Measured properties

compound	band gap (experimental) [eV]
Pb3As4S9 (baumhauerite)	1.9
AgBr (Fm-3m, NaCl structure, 298 K)	2.6
GaSb (direct, low temperature)	0.81
CsInGeSnSe6	1.96
Pb2P2S6 (monoclinic)	2.46
PbSe (Fm-3m, halite)	0.31
Li1.22Ag0.78ZnSnS4 (orthorhombic)	2.2
Cd0.53Zn0.47O (film, dc reactive magnetron sputtered film)	2.65
PbSe (halite)	0.27
BaTiO3 (approximate value)	3.0
HfO2 (300 K)	5.65
Rb2Sn4S9 (orthorhombic)	2.65